{"formula": "Te (3p1/2, for Te)", "source": "lab-measured", "core-level binding energy [eV]": 870}
{"formula": "Li2C2 (C 1s, for C)", "source": "lab-measured", "core-level binding energy [eV]": 282.4}
{"formula": "Li2Si2O5 (amorphous, O 1s, non-bridging oxygen, glass, for O)", "source": "lab-measured", "core-level binding energy [eV]": 530.7}
{"formula": "Ge (3d, relative to valence band top, for Ge)", "source": "lab-measured", "core-level binding energy [eV]": 29}
{"formula": "LaMnO3 (2p3/2, Mn3+ component, for Mn)", "source": "lab-measured", "core-level binding energy [eV]": 640.9}
{"formula": "SiO2 (O 1s, for O)", "source": "lab-measured", "core-level binding energy [eV]": 533.5}
{"formula": "CuCl2 (2p3/2, for Cu)", "source": "lab-measured", "core-level binding energy [eV]": 934.8}
{"formula": "V (2s, for V)", "source": "lab-measured", "core-level binding energy [eV]": 626.7}
{"formula": "Bi24O31Br10 (powder, 3d3/2, C 1s at 284.6 eV, nanosheets, for Br)", "source": "lab-measured", "core-level binding energy [eV]": 69.4}
{"formula": "CdTeO3 (powder, 3d5/2, for Cd, 300 K)", "source": "lab-measured", "core-level binding energy [eV]": 405}
{"formula": "LiBF4 (B 1s, for B)", "source": "lab-measured", "core-level binding energy [eV]": 196.5}
{"formula": "Cd (3s1/2, for Cd)", "source": "lab-measured", "core-level binding energy [eV]": 770}
{"formula": "PdO (3d5/2, for Pd)", "source": "lab-measured", "core-level binding energy [eV]": 336.9}
{"formula": "Ra (6p1/2, for Ra)", "source": "lab-measured", "core-level binding energy [eV]": 19}
{"formula": "Pb (4p3/2, for Pb)", "source": "lab-measured", "core-level binding energy [eV]": 645}
{"formula": "Fe3P (2p3/2, for P)", "source": "lab-measured", "core-level binding energy [eV]": 129.4}